Measured properties

- LaBi (Fm-3m, B1 (rock salt)): unit cell (experimental) a = 6.61 Å
- NaHoSe2 (R-3m, α-NaFeO2 type, hexagonal axes): unit cell (experimental) a = 4.107 Å, c = 20.83 Å
- NiTi2 (Fd-3m): unit cell (experimental) a = 11.278 Å
- MnS (Fm-3m, NaCl-type): unit cell (experimental) a = 5.225 Å
- Fe (Im-3m, bcc, delta-Fe at the gamma-delta transition, 1665 K): unit cell (experimental) a = 2.932 Å
- FeWO4 (ferberite): unit cell (experimental) a = 4.7 Å, b = 5.69 Å, c = 4.93 Å
- OsSi1.8 (monoclinic): unit cell (experimental) b = 3 Å
- NaAl(AsO4)F (durangite): unit cell (experimental) a = 7.31 Å, b = 8.48 Å, c = 6.54 Å
- Fe (Im-3m, α, bcc, 1184 K): unit cell (experimental) a = 2.89 Å
- SrTiO3: unit cell (experimental) a = 3.92 Å
- La4Ba2Cu2O10 (P4/mbm): unit cell (experimental) a = 6.844 Å, c = 5.868 Å
- NbMnSi (P-62m, Fe2P type, 293 K): unit cell (experimental) a = 6.416 Å, c = 3.553 Å
- CuScS2 (P3m1, trigonal): unit cell (experimental) c = 6.099 Å
- Ga2.6Cu3.4Lu (1/1 approximant, Tsai-type): unit cell (experimental) a = 13.745 Å
- NiO (Fm-3m, rock-salt, paramagnetic phase, approximate): unit cell (experimental) a = 4.17 Å
- Cu9S8 (yarrowite): unit cell (experimental) a = 3.8 Å, c = 67.26 Å